Researchers measured MgHPO4(H2O)3 (at 589 nm, newberyite, middle principal value) and found that its refractive index is 1.5.